Laboratory data

According to lab measurements, Rh2CoSb (tetragonally distorted Heusler, axis of the distorted Heusler cell) has a unit cell of a = 5.71 Å.
In the laboratory, TlBr (Pm-3m, CsCl type) shows a unit cell of a = 3.968 Å.
According to lab measurements, NdOs4P12 (Im-3, skutterudite) has a unit cell of a = 8.079 Å.
In the laboratory, UAl6Fe6 (I4/mmm, ThMn12 type) shows a unit cell of a = 8.638 Å, c = 4.987 Å.
According to lab measurements, VO2 (paramontroseite) has a unit cell of a = 4.89 Å, b = 9.39 Å, c = 2.93 Å.
In the laboratory, Tb2(SO4)3(H2O)8 (monoclinic) shows a unit cell of a = 18.255 Å, b = 6.73 Å, c = 13.509 Å.
In the laboratory, Cu3Ga5Se9 shows a unit cell of a = 8.01 Å, c = 16.46 Å.
According to lab measurements, Ta (Im-3m, bcc, 298 K) has a unit cell of a = 3.298 Å.